Values from experiment

Experiment gives AlNi (provisional evaluated values, 293 K) a linear thermal expansion coefficient of 11.9 10⁻⁶/K.

Experiment gives Np (α, orthorhombic, 313 to 513 K) a linear thermal expansion coefficient of 27.5 10⁻⁶/K.

Experiments find that MgF2 (ceramic, hot-pressed, 293 to 773 K) has a linear thermal expansion coefficient of 11.5 10⁻⁶/K.

Experiments find that La0.9Sr0.1Ga0.5Ni0.5O3 (perovskite, 573 to 973 K) has a linear thermal expansion coefficient of 13.2 10⁻⁶/K.

Experiments find that Be17Hf2 (β, provisional smoothed values, 10% uncertainty, 1700 K) has a linear thermal expansion coefficient of 19.5 10⁻⁶/K.

Experiment gives Ca0.15Fe0.85SiO3 (pyroxene, along c, 297 to 773 K) a linear thermal expansion coefficient of 15.2 10⁻⁶/K.

Experiment gives Zr (P63/mmc, hcp, along c, 293 K) a linear thermal expansion coefficient of 6.96 10⁻⁶/K.

Experiments find that Ga (orthorhombic, along a, 293 K) has a linear thermal expansion coefficient of 16.6 10⁻⁶/K.

Experiments find that SiO2 (amorphous, fused quartz fibre, axial and radial, 298 to 373 K) has a linear thermal expansion coefficient of 0.54 10⁻⁶/K.

Experiments find that BeO (ceramic, 99.5% BeO co-fired tape, 298 to 473 K) has a linear thermal expansion coefficient of 6.4 10⁻⁶/K.

Experiments find that W (mean coefficient, 273 to 373 K) has a linear thermal expansion coefficient of 4.5 10⁻⁶/K.

Experiment gives ZnSe (293 to 573 K) a linear thermal expansion coefficient of 8.5 10⁻⁶/K.

Experiment gives Gd (average over axes, 500 K) a linear thermal expansion coefficient of 7.8 10⁻⁶/K.

Experiment gives Al (cast) a linear thermal expansion coefficient of 25.56 10⁻⁶/K.

Experiment gives Zn (in the basal plane, 293 to 673 K) a linear thermal expansion coefficient of 16 10⁻⁶/K.

Experiments find that CaF2 (293 K) has a linear thermal expansion coefficient of 18 10⁻⁶/K.

Experiments find that Pu (Fm-3m, δ, mean over phase range, on heating) has a linear thermal expansion coefficient of -9.7 10⁻⁶/K.

Experiment gives RbI (Fm-3m, rock-salt, 10.558 K) a linear thermal expansion coefficient of 0.4251 10⁻⁶/K.

Experiments find that Al2O3 (ceramic, mean up to this temperature) has a linear thermal expansion coefficient of 8.5 10⁻⁶/K.

Experiments find that SiO2 (amorphous, pure fused silica, annealed, 293 to 573 K) has a linear thermal expansion coefficient of 0.58 10⁻⁶/K.

Experiments find that Yb2O3 (1550 K) has a linear thermal expansion coefficient of 9.7 10⁻⁶/K.

Experiment gives (Pr0.6Sr0.4)0.99Fe0.8Co0.2O3 (oxygen content 3-delta, 373 to 1273 K) a linear thermal expansion coefficient of 19.9 10⁻⁶/K.

Experiment gives Cu0.903Zn0.097 a linear thermal expansion coefficient of 18.18 10⁻⁶/K.

Experiment gives Ba8Au5Si41 (Pm-3n, type-I clathrate, 150 to 300 K) a linear thermal expansion coefficient of 7.3 10⁻⁶/K.

Experiment gives Se (amorphous, vitreous, 295 K) a linear thermal expansion coefficient of 49 10⁻⁶/K.

Experiments find that Au (commercial high purity, 298 K) has a linear thermal expansion coefficient of 14.2 10⁻⁶/K.

Experiments find that SrCu2(BO3)2 (tetragonal, extremum at spin-gap anomaly, read from a graph, in the basal plane, 8 K) has a linear thermal expansion coefficient of -20 10⁻⁶/K.

Experiment gives In (tetragonal, along c, 200 K) a linear thermal expansion coefficient of 5.6 10⁻⁶/K.

Experiments find that Al2O3 (along c, 273 to 700 K) has a linear thermal expansion coefficient of 7.68 10⁻⁶/K.

Experiment gives BeAl2O4 (chrysoberyl, Pbnm setting, along b, 298 to 963 K) a linear thermal expansion coefficient of 8.5 10⁻⁶/K.

Experiments find that SiO2 (amorphous, vitreous, 400 K) has a linear thermal expansion coefficient of 0.56 10⁻⁶/K.

Experiments find that Zn (hcp, 298 K) has a linear thermal expansion coefficient of 29.7 10⁻⁶/K.